Laboratory data

composition, source, heat capacity [J/(mol K)]
"NbC (Fm-3m, B1)", lab-measured, 37